[experimental] Pd0.8815Al0.102Ru0.0165 (polycrystal, fcc solid solution, annealed): Poisson's ratio = 0.37
[experimental] Li (cubic, 298 K): Poisson's ratio = 0.3734
[experimental] CaCO3 (R-3c, calcite, Hill average of single-crystal stiffnesses, 298 K): Poisson's ratio = 0.316
[experimental] Fe (isotropic solid, 293 K): Poisson's ratio = 0.28
[experimental] Pu (polycrystal, α, cast metal, 298 K): Poisson's ratio = 0.13
[experimental] Al (polycrystal, commercial purity, 298 K): Poisson's ratio = 0.33
[experimental] SiC (ceramic, hot-pressed, 2% Al2O3 additive, Norton NC-203, 298 K): Poisson's ratio = 0.17
[experimental] Fe (bcc): Poisson's ratio = 0.293
[experimental] Al2O3 (ceramic, hot pressed, 99.9% dense): Poisson's ratio = 0.22
[experimental] Pd77.5Cu6Si16.5 (amorphous): Poisson's ratio = 0.41
[experimental] CaCO3 (calcite): Poisson's ratio = 0.317
[experimental] Fe0.9716V0.0284 (minor C, Si, Mn, 0.27% Ni impurities, 298 K): Poisson's ratio = 0.35
[experimental] Ag (fcc, load along [110], transverse strain along [1-10]; from measured elastic constants, along [110], 0 K): Poisson's ratio = -0.093
[experimental] SiO2 (quartz): Poisson's ratio = 0.08
[experimental] CaF2 (typical value): Poisson's ratio = 0.28
[experimental] KCl (isotropic average from elastic constants, 300 K): Poisson's ratio = 0.274
[experimental] Ag (from Voigt-averaged single-crystal constants): Poisson's ratio = 0.354
[experimental] Al (face-centered cubic): Poisson's ratio = 0.34
[experimental] TaC (cubic): Poisson's ratio = 0.172
[experimental] Sm2O3 (ceramic, extrapolated to zero porosity, 298 K): Poisson's ratio = 0.34
[experimental] Bi (isotropic solid, 293 K): Poisson's ratio = 0.33
[experimental] Cu3Sn (ε, 298 K): Poisson's ratio = 0.299
[experimental] Ir (from cubic elastic compliances, -s12/s11, along [100]): Poisson's ratio = 0.3
[experimental] NaCl (halite): Poisson's ratio = 0.24
[experimental] NaBr (polycrystal, cubic, polycrystalline average calculated from single-crystal elastic data, 293 K): Poisson's ratio = 0.26
[experimental] B: Poisson's ratio = 0.21
[experimental] KMg3AlSi3O10(OH)2 (phlogopite): Poisson's ratio = 0.35
[experimental] Cu0.71Zn0.29 (70/30 brass, 293 K): Poisson's ratio = 0.331
[experimental] Ni3Al (Pm-3m, L1_2): Poisson's ratio = 0.3
[experimental] Pr (P63/mmc, α-La type (dhcp)): Poisson's ratio = 0.31
[experimental] Mg1.82Fe0.18SiO4 (Fd-3m, ringwoodite, anhydrous, isotropic aggregate average, 300 K): Poisson's ratio = 0.237
[experimental] NaCl: Poisson's ratio = 0.207